Experimental results

| formula | band gap [eV], lab-measured |
|---|---|
| AlAs (indirect, 0 K) | 2.25 |
| Si (undoped, relaxed; constant term of experimental fit below 190 K, 0 K) | 1.17 |
| Si (indirect, microcrystalline, 298 K) | 1.1 |
| GaN (F-43m, zincblende, direct, cathodoluminescence) | 3.21 |
| Bi2Te3 (approximate) | 0.16 |
| CdS (direct) | 2.45 |
| Ga0.27In0.73As0.63P0.37 | 0.95 |
| AlN (strain-free, 10 K) | 6.09 |
| Si0.15Ge0.85 (indirect, bulk unstrained alloy, approximate value, 90 K) | 0.95 |
| AlAs | 2.22 |
| Pb0.93Sn0.07Se (Fm-3m, NaCl type, 0 K) | 0.07 |
| AgGaS2 | 2.6 |
| Bi0.82Sb0.18 (thermal gap, from low-temperature resistance, resistance vs temperature) | 0.01 |
| Ne (solid, Wannier exciton series limit, exciton absorption spectra) | 21.42 |
| B (300 K) | 1.58 |
| C (Fd-3m, diamond, natural diamond) | 5.45 |